Laboratory data

In the laboratory, Er shows a Grüneisen parameter of 0.88.
According to lab measurements, CsCl (at normal volume (V/V0 = 1)) has a Grüneisen parameter of 2.
According to lab measurements, Pb has a Grüneisen parameter of 2.6.
According to lab measurements, ZnO (298 K) has a Grüneisen parameter of 0.66.
According to lab measurements, Na has a Grüneisen parameter of 1.2.
In the laboratory, KBr (Fm-3m, rock salt, 300 K) shows a Grüneisen parameter of 1.4.
In the laboratory, Rh (298 K) shows a Grüneisen parameter of 2.1.
According to lab measurements, NaCl (from measured bulk modulus, expansion and heat capacity, 294 K) has a Grüneisen parameter of 1.6.
According to lab measurements, Pb (293 K) has a Grüneisen parameter of 2.7.
According to lab measurements, SrF2 (from thermal expansion, bulk modulus and specific heat) has a Grüneisen parameter of 1.6.
In the laboratory, NaCl (Fm-3m, rock salt, 300 K) shows a Grüneisen parameter of 1.5.
According to lab measurements, BaF2 (Fm-3m, fluorite, thermodynamic, from thermal expansion, compressibility and specific heat) has a Grüneisen parameter of 1.6.
In the laboratory, H2 (hcp, para-hydrogen, 0.9 to 5 K) shows a Grüneisen parameter of 2.
In the laboratory, Al2O3 (1300 K) shows a Grüneisen parameter of 1.4.
In the laboratory, NaBr shows a Grüneisen parameter of 1.6.
In the laboratory, MgO shows a Grüneisen parameter of 1.6.